Reported measurements

Zr (heat of atomization at 25 C, 298 K) was studied experimentally, and its cohesive energy equals 146 kcal/mol.